Reported measurements

Experiments find that Ag (calorimetric) has a Debye temperature of 227 K.
Experiment gives Na (Im-3m, bcc, 298 K) a Debye temperature of 155 K.
Experiments find that Au (from low-temperature T^3 heat capacity, calorimetric) has a Debye temperature of 165 K.
Experiments find that Ba8Ni3Si43 (clathrate type-I, diffraction) has a Debye temperature of 511 K.
Experiments find that B (fitted where Cv is about half the Dulong-Petit value, calorimetric) has a Debye temperature of 1250 K.
Experiment gives La80Au20 (amorphous, metallic glass) a Debye temperature of 96 K.
Experiments find that Na (from specific heat at T near half the Debye temperature, calorimetric) has a Debye temperature of 150 K.
Experiment gives Si (elastic) a Debye temperature of 649 K.
Experiment gives Ba8Ni2.6Si43.4 (clathrate type-I, calorimetric) a Debye temperature of 450 K.
Experiments find that Sc (calorimetric, 293 K) has a Debye temperature of 310 K.
Experiment gives EuF2 (Fm-3m, fluorite, from room-temperature elastic constants, Hill average, elastic, 300 K) a Debye temperature of 287.4 K.
Experiment gives MnSi (calculated from measured elastic constants, elastic) a Debye temperature of 660 K.
Experiment gives Er a Debye temperature of 167 K.
Experiments find that Hg (solid, calorimetric, 0 K) has a Debye temperature of 76 K.
Experiments find that Ba8Ga16Ge30 (p-type) has a Debye temperature of 288 K.
Experiments find that Al (fcc, approximate) has a Debye temperature of 420 K.
Experiment gives Pu (C2/m, powder, β, diffraction) a Debye temperature of 104 K.
Experiments find that Au (from low-temperature T^3 heat capacity, calorimetric) has a Debye temperature of 162 K.
Experiments find that Ce (determined at low temperature) has a Debye temperature of 139 K.
Experiment gives Nb0.38Re0.62 (I-43m, α-Mn type, 0 K) a Debye temperature of 326 K.
Experiment gives BaF2 (Fm-3m, fluorite, from Hill average velocities, elastic, 295 K) a Debye temperature of 278.7 K.
Experiments find that AgCl (Fm-3m) has a Debye temperature of 180 K.
Experiments find that Ag (limit T to 0 K, calorimetric) has a Debye temperature of 225 K.
Experiments find that Er (elastic) has a Debye temperature of 191 K.
Experiment gives ZnSiAs2 (I-42d, chalcopyrite, 0 K value, calorimetric) a Debye temperature of 347 K.
Experiments find that Ag (at T about half the Debye temperature, calorimetric) has a Debye temperature of 220 K.
Experiment gives Ru (limit T to 0 K, calorimetric) a Debye temperature of 555 K.
Experiments find that Ni (from specific heat at T near half the Debye temperature, calorimetric) has a Debye temperature of 440 K.
Experiments find that Ar (solid, Debye fit to heat capacity where Cv is about half the Dulong-Petit value, calorimetric) has a Debye temperature of 85 K.
Experiments find that Yb has a Debye temperature of 118 K.
Experiment gives Cl2 (solid, determined at T near half the Debye temperature, calorimetric) a Debye temperature of 115 K.
Experiment gives Zr (P63/mmc, α (hcp)) a Debye temperature of 291 K.